[measured] NH4Cl (Pm-3m, CsCl type, diffraction, 298 K): Debye temperature = 268 K
[measured] Ag (calorimetric, 4 K): Debye temperature = 225 K
[measured] Sr60Mg18Zn22 (amorphous, elastic): Debye temperature = 156 K
[measured] GaAs: Debye temperature = 355 K